## PuB4 (tetragonal, theoretical density)
Experimental results
density: 9.3 g/cm³

## Sn (β (white, tetragonal), 293 K)
Experimental results
density: 7.3 g/cm³

## PbWO4
Experimental results
density: 8.2 g/cm³

## MnO2 (pyrolusite, β)
Experimental results
density: 5.1 g/cm³

## Ag2MnSnS4 (orthorhombic, calculated from X-ray cell)
Experimental results
density: 4.5 g/cm³

## UO3 (α)
Experimental results
density: 8.4 g/cm³

## Si3N4 (Fd-3m, powder, γ, X-ray density)
Experimental results
density: 3.9 g/cm³

## KHS(H2O)0.5 (298 K)
Experimental results
density: 1.7 g/cm³

## KMnF3 (Pm-3m, perovskite, 298 K)
Experimental results
density: 3.4 g/cm³

## CsErSiS4 (orthorhombic, from X-ray cell)
Experimental results
density: 4.1 g/cm³

## AlN (298 K)
Experimental results
density: 3.3 g/cm³

## Nb3B4 (orthorhombic, theoretical density from lattice)
Experimental results
density: 7.3 g/cm³

## KHgBr2CN(H2O) (Pmmm)
Experimental results
density: 3.9 g/cm³

## NaPO3 (sodium hexametaphosphate, glassy or granular)
Experimental results
density: 2.5 g/cm³

## Cu0.64Y3Sn1.09S7 (hexagonal)
Experimental results
density: 4.4 g/cm³

## Ca6Al2(SO4)3(OH)12(H2O)26 (ettringite, 298 K)
Experimental results
density: 1.7 g/cm³

## Ca2P2O7 (P21/c, α, 295.65 K)
Experimental results
density: 2.9 g/cm³

## Ag8GeS6 (argyrodite)
Experimental results
density: 6.3 g/cm³

## La (printed as specific gravity)
Experimental results
density: 6.2 g/cm³

## Ca3Al2(SiO4)3 (garnet, natural grossularite, typical specific gravity)
Experimental results
density: 3.6 g/cm³

## KBaBP2O8 (I-42d, X-ray density, 298 K)
Experimental results
density: 3.4 g/cm³

## YPO4 (xenotime)
Experimental results
density: 4.3 g/cm³

## PbSO4 (anglesite, specific gravity)
Experimental results
density: 6.3 g/cm³

## K2CO3(H2O)1.5
Experimental results
density: 2.2 g/cm³